Laboratory data

According to lab measurements, Nb (3p1/2, for Nb) has a core-level binding energy of 376 eV.
In the laboratory, K2PtF6 (Pt 4f7/2, for Pt) shows a core-level binding energy of 77.8 eV.
In the laboratory, LaB6 ((001) face, 5p1/2, relative to Fermi level, for La) shows a core-level binding energy of 20.2 eV.
According to lab measurements, Mn (3s, for Mn) has a core-level binding energy of 82.4 eV.
According to lab measurements, ScH0.2 (3p, for Sc) has a core-level binding energy of 28.9 eV.
According to lab measurements, K2Pd(SCN)4 (1s, for C) has a core-level binding energy of 284.7 eV.
According to lab measurements, Tb2O3 (O 1s, average of database entries, for O) has a core-level binding energy of 529.7 eV.
According to lab measurements, Co (2p3/2, for Co) has a core-level binding energy of 777.8 eV.
According to lab measurements, Mn (2p3/2, for Mn) has a core-level binding energy of 638.2 eV.
In the laboratory, MoS2 (film, 2p1/2, for S) shows a core-level binding energy of 163.1 eV.
According to lab measurements, MgO (2p, for Mg) has a core-level binding energy of 50.8 eV.
According to lab measurements, Sc (3p (1/2, 3/2 unresolved), apparently relative to vacuum level, for Sc) has a core-level binding energy of 31.84 eV.
According to lab measurements, Ca (film, 2p1/2, metallic Ca film on SiO2, for Ca) has a core-level binding energy of 350.2 eV.
According to lab measurements, Ho (4d, unresolved, for Ho) has a core-level binding energy of 161 eV.
In the laboratory, Si ((001) face, 4e+19 carriers per cm³, 2p3/2, p+ type, under thermal SiO2, includes surface band bending, for Si) shows a core-level binding energy of 99 eV.
According to lab measurements, Mo0.85Re0.15S2 (2p3/2, S unconnected to any Re atom, for S) has a core-level binding energy of 162.4 eV.